Co by measurement -> heat of fusion 15.24 kJ/mol
Nd by measurement -> heat of fusion 7.14 kJ/mol
PbO by measurement -> heat of fusion 27.49 kJ/mol
BaSO4 by measurement -> heat of fusion 40.6 kJ/mol